GaP (acceptor, neutral to singly ionized, substitutional metal site, for Ni) was studied experimentally, and its defect level above the valence band equals 0.5 eV.
Si (donor, interstitial carbon (split-interstitial), for C) was studied experimentally, and its defect level above the valence band equals 0.28 eV.
As measured, SiC (4H, HK0 centre, in thermally oxidised material, for carbon di-interstitial) is found to have a defect level above the valence band of 0.78 eV.
As measured, Si (ion-implanted impurity, for Zn) is found to have a defect level above the valence band of 0.26 eV.
As measured, Ge (donor, for Co) is found to have a defect level above the valence band of 0.081 eV.
Ge (first of two acceptor levels, for vacancy-oxygen pair) was studied experimentally, and its defect level above the valence band equals 0.27 eV.
As measured, Si (acceptor, for O) is found to have a defect level above the valence band of 0.41 eV.
InP (donor, V4+/V3+, p-type InP, for V) was studied experimentally, and its defect level above the valence band equals 0.21 eV.
As measured, Si (acceptor, X centre (acceptor-carbon complex), for In-C complex) is found to have a defect level above the valence band of 0.113 eV.
Si (second level of CH complex, after proton implantation and annealing above 225 K, for carbon-hydrogen complex) was studied experimentally, and its defect level above the valence band equals 0.29 eV.
As measured, GaAs (hole trap, donor-like, Cr3+/Cr4+ level of isolated Cr on Ga site, approximate, for Cr) is found to have a defect level above the valence band of 0.5 eV.
As measured, Ge (acceptor, upper of two levels, for Co) is found to have a defect level above the valence band of 0.43 eV.